Values from experiment

Measurements on MgO (at 10 GHz, 300 K) yield a static permittivity of 9.
Measurements on BaTa2O6 (amorphous, film) yield a static permittivity of 22.
Measurements on Al23O27N5 (ceramic, γ-AlON, spinel) yield a static permittivity of 9.28.
Measurements on SiC (6H, in the basal plane, 298 K) yield a static permittivity of 9.66.
Measurements on SiO2 (amorphous, film, thin-film dielectric in electroluminescent devices) yield a static permittivity of 3.5.
By experiment, one obtains for Pb0.6Ca0.4Zr0.6Fe0.2Nb0.2O3 (ceramic, at microwave (GHz) frequency) a static permittivity of 140.7.
By experiment, one obtains for LiTaO3 (congruent, 48.5% Li/(Li+Ta), bulk) a static permittivity of 43.4.
By experiment, one obtains for CoFe2O4 (Fd-3m, polycrystal, spinel, real part at 4.55 GHz, 293 K) a static permittivity of 10.